Measured properties

Au (polycrystal, 30 um bonding wire) | experimental | resistivity 2.2 μΩ cm
TiSi2 (along b, 293 K) | experimental | resistivity 10 μΩ cm
Gd0.56Nb0.44 (amorphous, 298 K) | experimental | resistivity 170 μΩ cm
Tb (α, along c, 298 K) | experimental | resistivity 101.5 μΩ cm